Reported measurements

formula & method & Vickers hardness [GPa] \\
\hline
(ZrO2)0.98(Y2O3)0.02 (ceramic, tetragonal, HV10, 10 kg load; hot pressed, 2 mol% Y2O3 overall from mixed powders) & experiment & 12.28 \\
TiN (polycrystal, nanocrystalline, grain size 30-40 nm, load 0.3 N, pore-free value, N-deficient with C and O impurities) & experiment & 28.8 \\
MoB2 & experiment & 12 \\
VB2 (hexagonal) & experiment & 21.2 \\
Si3N4 (α) & experiment & 20 \\
LaB6 (cubic, load 7.2 N) & experiment & 21 \\
CrN (film) & experiment & 18 \\
SiC (ceramic, 6H, hot pressed with 0.5 wt% B4C, 2 wt% C, 95% 6H and 5% 15R, 1 kgf load) & experiment & 25.7 \\